Reported measurements

Experiment gives W2B5 (hexagonal) a density of 13100 kg/m³.

Experiments find that Mo2B5 (rhombohedral/hexagonal) has a density of 7480 kg/m³.

Experiments find that Pb(Mg0.2333Nb0.4667Ti0.3)O3 (pseudo-tetragonal (4mm), poled along [001]) has a density of 8038.4 kg/m³.

Experiments find that BeO (Na-doped phosphor) has a density of 3010 kg/m³.

Experiments find that Al (standard conditions) has a density of 2700 kg/m³.

Experiments find that Cd (299 K) has a density of 8642 kg/m³.

Experiments find that Bi (R-3m) has a density of 9747 kg/m³.

Experiment gives MgCl2(H2O)6 (monoclinic, 298 K) a density of 1569 kg/m³.